compound, source, melting point [K]
"SiO2 (high quartz, metastable melting)", measured, 1743
CO (solid), measured, 68.2
NH3 (solid), measured, 195.5
Pt (fcc), measured, 2042
Cu3AsS4 (may be onset of peritectic decomposition), measured, 928
Si (approximate), measured, 1684
"Pb0.8Sn0.2Te (Fm-3m, NaCl type, solidus)", measured, 1168
K2ZnSiO4 (incongruent), measured, 1570
Be2C, measured, 2370
FeTi (incongruent (peritectic)), measured, 1590
ZrC, measured, 3822
TiO2 (rutile), measured, 2143
Mg17Al12, measured, 728
"H2O (ice, deuterated, D2O)", measured, 276.97
"NbN (cubic, approximate, uncertain owing to nitrogen loss)", measured, 2477
Na2CO3(H2O)10 (loses water at the same temperature), measured, 306.5